Values from experiment

[measured] NH4CN (P42/mcm, tetragonal, 298 K): formation enthalpy = 0 eV/atom